compound & method & unit cell \\
\hline
Pb2B2S5 (tetragonal) & experiment & a = 9.62 Å \\
ThSi1.66 (P6/mmm, AlB2 type) & experiment & a = 3.99 Å, c = 4.23 Å \\
Li6PS5Br (F-43m, cubic) & experiment & a = 9.97 Å \\
Ni3P (I-4, Ni3P type) & experiment & a = 8.95 Å \\
BaAgP3O9(H2O)4 & experiment & a = 21.35 Å, b = 7.16 Å, c = 18.35 Å \\
SnHPO4 & experiment & a = 4.58 Å, b = 13.55 Å, c = 5.79 Å \\
CrTe (P63/mmc, powder, NiAs type (B8)) & experiment & a = 3.96 Å, c = 6.17 Å \\
Al13Fe4 (θ, monoclinic) & experiment & b = 8.08 Å, c = 12.48 Å \\
PbMnO2(OH) (quenselite, P2/a setting) & experiment & a = 5.61 Å, b = 5.7 Å, c = 9.15 Å \\
YbBa2ZrO5.5 (Fm-3m) & experiment & a = 8.39 Å \\
Fe2Zr (hexagonal) & experiment & a = 4.95 Å \\
K2Ta3S6 (powder, KTaS2 type) & experiment & a = 3.33 Å, c = 16.2 Å \\
NdFe2.86Co7.14SiC0.5 (I41/amd, BaCd11 type) & experiment & a = 9.92 Å, c = 6.41 Å \\
UO3(H2O)0.55 (α) & experiment & a = 6.8 Å, b = 7.43 Å, c = 5.55 Å \\
Li2CsC60 (fcc, 298 K) & experiment & a = 14.07 Å \\
Ho2Se3 (Sc2S3 type) & experiment & a = 11.41 Å, b = 8.13 Å, c = 24.27 Å \\
Al2Si2O5(OH)4 (dickite, in natural mixture with sericite) & experiment & b = 8.9 Å \\
Ho2O3 (Ia-3, cubic C-type (bixbyite)) & experiment & a = 10.61 Å \\
KOH (monoclinic, 298 K) & experiment & a = 3.95 Å, b = 4 Å, c = 5.73 Å \\
CoSn(OH)6 (Pn-3m, cubic) & experiment & a = 7.78 Å \\
LaGa2 (AlB2 type) & experiment & a = 4.32 Å, c = 4.4 Å \\
Fe2(SO4)3 (R-3) & experiment & a = 8.24 Å, c = 22.17 Å \\
Ca(Mn0.5Re0.5)O3 (orthorhombic) & experiment & b = 7.82 Å \\
KIO4 (I41/a, tetragonal, H0_4) & experiment & a = 5.73 Å, c = 12.6 Å \\